Experiment gives ZnO (bulk) a piezoelectric coefficient e33 of 1.321 C/m².
Experiment gives Pb(Mg0.2333Nb0.4667Ti0.3)O3 (pseudo-tetragonal (4mm), poled along [001]) a piezoelectric coefficient e33 of 27.1 C/m².
Experiment gives Al0.91Sc0.09N (film, c-axis oriented sputtered film, 298 K) a piezoelectric coefficient e33 of 1.94 C/m².
Experiment gives LiNbO3 a piezoelectric coefficient e33 of 1.65 C/m².
Experiment gives BaTiO3 (transversely isotropic constant set, poling along 3) a piezoelectric coefficient e33 of 18.6 C/m².
Experiment gives ZnO (hexagonal, class 6mm) a piezoelectric coefficient e33 of 1.14 C/m².
Experiments find that Al0.97Sc0.03N (film, c-textured film) has a piezoelectric coefficient e33 of 1.66 C/m².
Experiment gives Al0.97Sc0.03N (film, c-axis oriented sputtered film, 298 K) a piezoelectric coefficient e33 of 1.66 C/m².
Experiments find that SiC (α) has a piezoelectric coefficient e33 of 0.2 C/m².
Experiment gives K0.47Na0.53NbO3 (poled along pseudocubic [001]) a piezoelectric coefficient e33 of 11.1 C/m².
Experiments find that ZnO (hexagonal) has a piezoelectric coefficient e33 of 1.27 C/m².
Experiment gives Ba2NaNb5O15 a piezoelectric coefficient e33 of 4.3 C/m².